Experimental results

Task: give the experimental result for Ag (dilute, below 1200 K, for Cd).
Answer: diffusion prefactor D0 0.44 cm²/s

Task: give the experimental result for Pb (for Pb).
Answer: diffusion prefactor D0 1.2 cm²/s

Q: What diffusion prefactor D0 has been measured for Cu (for Ag, 728 to 1337 K)?
A: 0.61 cm²/s.

Task: give the experimental result for Ge (intrinsic, tracer self-diffusion, for Ge, 1039 to 1201 K).
Answer: diffusion prefactor D0 7.8 cm²/s

Q: What diffusion prefactor D0 has been measured for Al2O3 (self-diffusion, for O, 1773 to 2073 K)?
A: 1900 cm²/s.

Task: give the experimental result for Y2O3 (ceramic, for Y, 1673 to 2073 K).
Answer: diffusion prefactor D0 0.000214 cm²/s

Q: What diffusion prefactor D0 has been measured for Si (intrinsic, for Ga)?
A: 225 cm²/s.

Task: give the experimental result for V (Im-3m, bcc, for C).
Answer: diffusion prefactor D0 0.0047 cm²/s

Q: What diffusion prefactor D0 has been measured for Ti (hcp, for C)?
A: 5.1 cm²/s.

Q: What diffusion prefactor D0 has been measured for Ta (for O)?
A: 0.015 cm²/s.

Q: What diffusion prefactor D0 has been measured for Ti (polycrystal, β, low-energy term of two-exponential fit, for P, 1218 to 1873 K)?
A: 0.00362 cm²/s.

Task: give the experimental result for Al (dilute, for Ni).
Answer: diffusion prefactor D0 4.4 cm²/s